When Cu (100 g load, mechanically polished) is measured, the Knoop hardness is 27.3 kgf/mm².
Researchers measured Si (Fd-3m, diamond, 25 g load (H25)) and found that its Knoop hardness is 1150 kgf/mm².
Researchers measured CaF2 (fluorite, approximate value) and found that its Knoop hardness is 160 kgf/mm².
When Mg3Si4O10(OH)2 (talc, approximate value) is measured, the Knoop hardness is 20 kgf/mm².
Researchers measured SiC (6H) and found that its Knoop hardness is 2480 kgf/mm².
When LuB66 (polycrystal, 100 g load) is measured, the Knoop hardness is 2460 kgf/mm².
When CaWO4 is measured, the Knoop hardness is 300 kgf/mm².
Researchers measured SiO2 (amorphous, fused silica) and found that its Knoop hardness is 460 kgf/mm².